Experimental results

compound	solid solubility (measured) [per cm³]
SiC (epitaxial growth on (0001), for Al, 2573 K)	7e+20
Si (near the melting point, for O)	1.8e+18
Si (for As, 1273 K)	2.5e+20
Si (for Co, 1473 K)	1e+16
SiC (solubility limit, for W)	2.5e+17
Si (for Ga, 1339 K)	3.1e+19
Si (intrinsic Si, equilibrium with liquid phase, for Au, 1323 K)	2.7e+16
GeTe (low-temperature modification, approximate value, for Cu, 573 K)	5.6e+20
Si (intrinsic at diffusion temperature, for Fe, 1373 K)	3.1e+15
Si (maximum, approximate, for Se)	1e+17
SiC (diffusion experiment, for Be, 2073 K)	7e+17
Si (for In, 1373 to 1423 K)	1.8e+18
Si (for P, 1573 K)	1.1e+21
Ge (maximum, for Fe, 1123 K)	1.5e+15
Si (maximum equilibrium (retrograde) solubility, for Al)	2e+19
CdTe (maximum, at Cd pressure of congruent sublimation, for In, 1173 K)	1e+20